## TiO2 (photocatalyst sample, diffuse reflectance Tauc plot)
Experimental results
optical gap: 3.21 eV

## (KNbO3)0.9(La2NiMnO6)0.1 (powder)
Experimental results
optical gap: 1.33 eV